Experimental results

Experiments find that Na2SO4 (Fddd, thenardite, 298 K) has a heat capacity of 128.2 J/(mol K).
Experiment gives Tl (293 K) a heat capacity of 27 J/(mol K).
Experiments find that Si (293 K) has a heat capacity of 19.1 J/(mol K).
Experiments find that PbO (yellow) has a heat capacity of 46.8 J/(mol K).
Experiment gives SiC (293 K) a heat capacity of 28.6 J/(mol K).
Experiment gives Ti (hcp) a heat capacity of 25.3 J/(mol K).
Experiment gives Cu a heat capacity of 26.1 J/(mol K).
Experiment gives N2O5 (solid, 298 K) a heat capacity of 143.1 J/(mol K).
Experiment gives CaCO3 (273 to 373 K) a heat capacity of 88 J/(mol K).
Experiments find that Be (300 K) has a heat capacity of 16.51 J/(mol K).
Experiment gives Cd (mean over range, 273 to 373 K) a heat capacity of 26.3 J/(mol K).
Experiment gives NH4Cl (solid, 273 K) a heat capacity of 83.54 J/(mol K).
Experiments find that Si (293 K) has a heat capacity of 19.81 J/(mol K).
Experiment gives CaCO3 (aragonite) a heat capacity of 85.25 J/(mol K).
Experiment gives Al2O3 (corundum, 99% Al2O3, 293 K) a heat capacity of 77 J/(mol K).
Experiments find that CuS (298 K) has a heat capacity of 47.64 J/(mol K).
Experiment gives Si (298 K) a heat capacity of 19.99 J/(mol K).
Experiments find that ZnCO3 (R-3c, smithsonite, 298 K) has a heat capacity of 79.71 J/(mol K).
Experiment gives HgSO4 (298 K) a heat capacity of 102.3 J/(mol K).
Experiments find that Li (listed as c_v, 293 K) has a heat capacity of 23.5 J/(mol K).
Experiments find that Zn (273 K) has a heat capacity of 25 J/(mol K).
Experiment gives As2S3 (amorphous) a heat capacity of 116 J/(mol K).
Experiment gives LiBH4 (298.15 K) a heat capacity of 82.539 J/(mol K).
Experiments find that HgO (298 K) has a heat capacity of 44.1 J/(mol K).
Experiments find that Fe has a heat capacity of 25 J/(mol K).
Experiment gives GaF3 (R-3c, 298.15 K) a heat capacity of 89 J/(mol K).
Experiments find that CrCl3 (298 K) has a heat capacity of 90.12 J/(mol K).
Experiment gives Al (273 to 373 K) a heat capacity of 24.55 J/(mol K).
Experiments find that Mg2SiO4 (Fd-3m, ringwoodite (γ), 298 K) has a heat capacity of 114 J/(mol K).
Experiment gives NaCN (298 K) a heat capacity of 69 J/(mol K).
Experiment gives Cr (mean over 15-100 C, 288 to 373 K) a heat capacity of 23.95 J/(mol K).
Experiment gives AlSb (273 K) a heat capacity of 48.4 J/(mol K).